{"formula": "Zn4Si2O7(OH)2(H2O) (hemimorphite, single observed shear mode, near b-c plane; along = direction cosines, along [0.028,-0.967,0.252], 298 K)", "source": "experimental", "transverse speed of sound [m/s]": 2372}
{"formula": "CaMgSi2O6 (diopside, average over crystal directions, 298 K)", "source": "experimental", "transverse speed of sound [m/s]": 4390}
{"formula": "K0.8Na0.2NbO3 (poled along [001]C, along [001], 298 K)", "source": "experimental", "transverse speed of sound [m/s]": 4210}
{"formula": "Mo (Im-3m, bcc)", "source": "experimental", "transverse speed of sound [m/s]": 3510}
{"formula": "TiSe2 (P-3m1, T2 branch, along [100])", "source": "experimental", "transverse speed of sound [m/s]": 2740}
{"formula": "Bi6Cu2Se3.4Cl0.6O6 (polycrystal)", "source": "experimental", "transverse speed of sound [m/s]": 1597}
{"formula": "TeO2 (P41212, paratellurite, polarized [001]; from elastic constants, along [110])", "source": "experimental", "transverse speed of sound [m/s]": 2100}
{"formula": "ZnO (thickness shear mode)", "source": "experimental", "transverse speed of sound [m/s]": 2945}